By experiment, one obtains for ZnS (zincblende, 300 K) a static permittivity of 8.9. Measurements on Al2O3 (ceramic, at 1 MHz, 99.5% Al2O3 substrate) yield a static permittivity of 9.9. Measurements on Pb0.4Ca0.6(MgNb2)0.3167Sn0.05O3 (ceramic, at microwave frequency) yield a static permittivity of 57. By experiment, one obtains for Na0.99Ca0.01Al1.01Si2.99O8 (plagioclase, var. albite, at radio frequencies) a static permittivity of 5.45. Measurements on Ca0.7Nd0.2TiO3 (ceramic, at 7 GHz) yield a static permittivity of 107. Measurements on BeO (ceramic, at MHz frequencies) yield a static permittivity of 6.7. Measurements on K0.7Na0.3Ba2Nb5O15 (along c, 298 K) yield a static permittivity of 45. Measurements on Na0.8Ca0.2Al1.2Si2.8O8 (ceramic, at microwave frequency) yield a static permittivity of 5.8. Measurements on Bi4Ti3O12 (monoclinic, along c, 298 K) yield a static permittivity of 140. By experiment, one obtains for LiTaO3 (R3c, clamped, along c) a static permittivity of 42. Measurements on Li2SO4(H2O) (Y-cut, along b, 293 K) yield a static permittivity of 10. Measurements on Al2O3 (R-3c, corundum, at 10^2-10^9 Hz, along c) yield a static permittivity of 11.54.